Experimental results

Q: What bulk modulus has been measured for CoO (Fm-3m, rock salt, isothermal, Hill average, 295 K)?
A: 174.81 GPa.

Q: What bulk modulus has been measured for UO2 (polycrystal, cubic, 293 K)?
A: 212 GPa.

Task: give the experimental result for Al (298 K).
Answer: bulk modulus 72 GPa

Task: give the experimental result for CaF2.
Answer: bulk modulus 82.71 GPa

Task: give the experimental result for FeTiO3 (R-3, ilmenite, K' fixed at 4).
Answer: bulk modulus 177 GPa

Task: give the experimental result for Ag (572.5 K).
Answer: bulk modulus 90.6 GPa

Q: What bulk modulus has been measured for Fe0.98O (Fm-3m, rock-salt (B1), isothermal, pressure derivative fixed at 4, 298 K)?
A: 144 GPa.

Q: What bulk modulus has been measured for Ge (4-coordinated)?
A: 75 GPa.

Task: give the experimental result for Mn3O4 (powder, high-pressure marokite type, isothermal, zero-pressure value from 10-39 GPa data, derivative assumed 4).
Answer: bulk modulus 166.6 GPa

Q: What bulk modulus has been measured for Mo?
A: 272 GPa.

Task: give the experimental result for K (300 K).
Answer: bulk modulus 2.9 GPa

Task: give the experimental result for NaCl (Fm-3m, rock salt, adiabatic, 295 K).
Answer: bulk modulus 24.71 GPa

Task: give the experimental result for Mg(OH)2 (brucite, 298 K).
Answer: bulk modulus 40 GPa

Q: What bulk modulus has been measured for LaNi5 (hexagonal)?
A: 127 GPa.

Task: give the experimental result for Ni (adiabatic, Voigt-Reuss-Hill average, 298 K).
Answer: bulk modulus 185.6 GPa

Q: What bulk modulus has been measured for SrO (adiabatic, 298 K)?
A: 87.3 GPa.

Task: give the experimental result for YbAl2 (approximate value).
Answer: bulk modulus 47.5 GPa

Q: What bulk modulus has been measured for LiH (7Li isotope, adiabatic, 298 K)?
A: 31.5 GPa.

Q: What bulk modulus has been measured for NaI (polycrystal, cubic, polycrystalline average calculated from single-crystal elastic data, 293 K)?
A: 15 GPa.

Q: What bulk modulus has been measured for Ag (from single-crystal elastic constants, 298 K)?
A: 101.2 GPa.

Task: give the experimental result for CdF2.
Answer: bulk modulus 106 GPa

Task: give the experimental result for MnO (Fm-3m, rocksalt (B1), Murnaghan fit, K' = 3.3).
Answer: bulk modulus 144 GPa

Q: What bulk modulus has been measured for Li (0 K)?
A: 12.6 GPa.

Task: give the experimental result for Cu (220 K).
Answer: bulk modulus 138.8 GPa

Q: What bulk modulus has been measured for GaSb (6-coordinate, high-pressure phase)?
A: 58.8 GPa.

Task: give the experimental result for Ru (hcp).
Answer: bulk modulus 327 GPa

Q: What bulk modulus has been measured for Sm (298 K)?
A: 36 GPa.

Task: give the experimental result for C (three-dimensional C60 polymer, Vinet equation of state fit).
Answer: bulk modulus 280 GPa

Task: give the experimental result for CsBr (Pm-3m).
Answer: bulk modulus 16.7 GPa

Q: What bulk modulus has been measured for ZnS (F-43m, powder, B3, 10 um grain size)?
A: 68 GPa.

Task: give the experimental result for Os (P63/mmc, hcp, annealed, 298 K).
Answer: bulk modulus 380 GPa

Task: give the experimental result for NaF (isothermal, 298 K).
Answer: bulk modulus 46.48 GPa